Experimental results

- Gd2Hf2O7 (Fd-3m, pyrochlore): unit cell (lab-measured) a = 10.49 Å